Values from experiment

Measurements on SnCl2 (terminal Cl, for Sn-Cl) yield a bond length of 2.67 Å.
Measurements on LiH3(SeO3)2 (Pc, O(1)-H(1), for O-H, 298 K) yield a bond length of 1.04 Å.